composition & method & formation enthalpy [kJ/mol] \\
\hline
CdS (298 K) & experiment & -141 \\
Cr(OH)3 (298 K) & experiment & -988 \\
MoO2 & experiment & -585 \\
CoSi2 (298 K) & experiment & -99 \\
Mg(OH)Cl (298 K) & experiment & -800 \\
HgBr2 (Cmc21, 298 K) & experiment & -170 \\
ZnO (298 K) & experiment & -348 \\
KHS & experiment & -264 \\